compound & method & elastic constant C44 [GPa] \\
\hline
Fe3Al (Fm-3m, DO3) & experiment & 125 \\
SrF2 (cubic, 298 K) & experiment & 32 \\